Measured properties

Researchers measured Bi2O3 (bismite, mean coefficient on heating, labelled alpha-1000; bulk linear, not along one axis) and found that its linear thermal expansion coefficient is 9.4 10⁻⁶/K.
Researchers measured Co (hcp) and found that its linear thermal expansion coefficient is 12 10⁻⁶/K.
Researchers measured Mo (fibre) and found that its linear thermal expansion coefficient is 5.4 10⁻⁶/K.
Researchers measured Cu and found that its linear thermal expansion coefficient is 15 10⁻⁶/K.